Fe (α, chemical diffusion, solid solution range, for S, 1023 to 1173 K) by measurement -> activation energy of diffusion 204.7 kJ/mol
Nb0.05Ti0.95 (polycrystal, for U, 1173 to 1673 K) by measurement -> activation energy of diffusion 170.4 kJ/mol
Fe (Fm-3m, γ (fcc), 6.8 at% C, for C) by measurement -> activation energy of diffusion 113 kJ/mol
In (for In, in the basal plane, 317 to 417 K) by measurement -> activation energy of diffusion 78.3 kJ/mol
Ti (P63/mmc, α (hcp), for O) by measurement -> activation energy of diffusion 201 kJ/mol
Si (for In) by measurement -> activation energy of diffusion 377 kJ/mol
Co (β, for Co, 1373 to 1673 K) by measurement -> activation energy of diffusion 275 kJ/mol
Zr (polycrystal, α, for S, 870 to 1080 K) by measurement -> activation energy of diffusion 185.1 kJ/mol
Ca2MgSi2O7 (åkermanite, in CO2, for O, along c, 1273 to 1573 K) by measurement -> activation energy of diffusion 215 kJ/mol
Ti0.903Mn0.097 (for Ti) by measurement -> activation energy of diffusion 171.2 kJ/mol
Cr0.215Fe0.452Ni0.333 (polycrystal, for Fe, 1286 to 1536 K) by measurement -> activation energy of diffusion 298.7 kJ/mol
Ag (fcc, low-temperature part of curved Arrhenius plot, for Ag, 594 to 994 K) by measurement -> activation energy of diffusion 169.8 kJ/mol
Cu (polycrystal, for Cu, 1073 to 1313 K) by measurement -> activation energy of diffusion 203.1 kJ/mol
Zr (α, for O, 673 to 1773 K) by measurement -> activation energy of diffusion 213 kJ/mol
Cu (for Sn, 1010 to 1320 K) by measurement -> activation energy of diffusion 188.2 kJ/mol
NaCl (extrinsic, below 820 K, for Na) by measurement -> activation energy of diffusion 74 kJ/mol
Fe3O4 (for Fe, 1023 to 1273 K) by measurement -> activation energy of diffusion 230 kJ/mol
Cu (for Cu) by measurement -> activation energy of diffusion 196 kJ/mol
Cu (polycrystal, chemical interdiffusion coefficient, for Zn, 1105 to 1223 K) by measurement -> activation energy of diffusion 196 kJ/mol
CsCl (for Cl) by measurement -> activation energy of diffusion 124 kJ/mol
CoSi (P213, B20, from growth of polycrystalline reaction layer, for Si) by measurement -> activation energy of diffusion 192 kJ/mol
Zn (for Hg, in the basal plane) by measurement -> activation energy of diffusion 84.4 kJ/mol
CeO2 (defect concentration 4%, for O) by measurement -> activation energy of diffusion 50 kJ/mol
Cr0.328Fe0.149Ni0.523 (polycrystal, for Cr, 1298 to 1548 K) by measurement -> activation energy of diffusion 264.3 kJ/mol
Fe (Fm-3m, γ, for Mo) by measurement -> activation energy of diffusion 247 kJ/mol
NaCl (Fm-3m, halite, for Cl) by measurement -> activation energy of diffusion 201 kJ/mol
In (self-diffusion, for In) by measurement -> activation energy of diffusion 74.8 kJ/mol
Fe (α, for H, 230 to 1100 K) by measurement -> activation energy of diffusion 10.13 kJ/mol
Fe0.9165Si0.0835 (α, chemical interdiffusion, for Si, 1173 to 1373 K) by measurement -> activation energy of diffusion 215.3 kJ/mol
Au (for H, 523 to 1073 K) by measurement -> activation energy of diffusion 20.8 kJ/mol
Ti0.794Mn0.206 (for Ti, 1073 to 1773 K) by measurement -> activation energy of diffusion 196.4 kJ/mol
Fe0.98V0.02 (polycrystal, for V, 1273 to 1723 K) by measurement -> activation energy of diffusion 241.2 kJ/mol